Laboratory data

[measured] OsSi2 (β-FeSi2 type, orthorhombic, 300 K): unit cell = a = 10.15 Å, b = 8.117 Å, c = 8.223 Å
[measured] Cs2Pt(CN)4(H2O) (P61): unit cell = a = 9.709 Å, c = 19.343 Å
[measured] Fe0.9Rh0.1 (Im-3m, bcc, slowly cooled from 1000 C): unit cell = a = 2.899 Å
[measured] Cu2FeSnSe4 (tetragonal): unit cell = c = 11.283 Å
[measured] Co13V3Si5 (Pm-3m, CsCl type): unit cell = a = 2.807 Å
[measured] ErSi (orthorhombic): unit cell = a = 4.19 Å, b = 10.4 Å, c = 3.79 Å
[measured] Ce2Fe14BH3.7 (P42/mnm, 30.6 K): unit cell = a = 8.922 Å, c = 12.243 Å
[measured] Au3Nd3Sb4 (I-43d, Au3Y3Sb4 type): unit cell = a = 9.961 Å
[measured] Mo2C (α, orthorhombic): unit cell = a = 4.732 Å
[measured] NH4MnF4 (tetragonal, 298 K): unit cell = a = 7.752 Å, c = 6.153 Å
[measured] Mg3La (Fm-3m, BiF3 type): unit cell = a = 7.509 Å
[measured] YFe2Si2 (I4/mmm, ThCr2Si2 type): unit cell = a = 3.907 Å, c = 9.927 Å
[measured] CuAl2 (tetragonal): unit cell = a = 6.062 Å, c = 4.89 Å
[measured] LaK(WO4)2 (I41/a, scheelite type): unit cell = a = 5.44 Å, c = 12.03 Å
[measured] Si3N4 (P63/m, β): unit cell = a = 7.627 Å, c = 2.918 Å
[measured] (NH4)12Cu2Si2Mo18O66(H2O)14: unit cell = a = 12.19 Å, b = 15.78 Å, c = 10.81 Å
[measured] FeTe (tetragonal, 80 K): unit cell = c = 6.252 Å
[measured] WC0.468 (P-31m, ε-W2C, trigonal, composition from chemical analysis): unit cell = a = 5.194 Å, c = 4.721 Å
[measured] Cu2GeSe3 (monoclinic): unit cell = c = 3.958 Å
[measured] Ga0.47In0.53As (F-43m, zincblende, 300 K): unit cell = a = 5.867 Å
[measured] C (graphite): unit cell = a = 2.461 Å, c = 6.697 Å
[measured] ZrO2 (tetragonal, high-temperature phase): unit cell = a = 5.074 Å, c = 5.188 Å
[measured] Ce2LiGe6 (Pr2LiGe6 type): unit cell = a = 4.14 Å, b = 21.054 Å, c = 4.363 Å
[measured] La (Fm-3m, fcc): unit cell = a = 5.302 Å
[measured] Nb1.7S2 (Nb(2-y)S2 phase, y about 0.3, hexagonal): unit cell = a = 3.32 Å, c = 6.46 Å
[measured] PuI3 (PuBr3 type): unit cell = a = 4.3 Å
[measured] NiAl3 (D0_20, Pbnm setting): unit cell = a = 4.8 Å, b = 6.6 Å, c = 7.35 Å
[measured] TmNi0.53Ga1.47 (KHg2 type): unit cell = a = 6.905 Å, b = 4.321 Å, c = 7.499 Å
[measured] Ag3Al (beta-Mn type (A13)): unit cell = a = 6.92 Å
[measured] Zr2InN (P63/mmc): unit cell = a = 3.27 Å, c = 14.83 Å
[measured] Ni50Mn25Ga20Fe5 (Fm-3m, L21 austenite, as-prepared microwire, coexisting with martensite, 298 K): unit cell = a = 5.824 Å
[measured] Eu1.85Ce0.15CuO4 (I4/mmm, ceramic, T', annealed in argon, oxygen reduced by 0.04): unit cell = a = 3.909 Å, c = 11.854 Å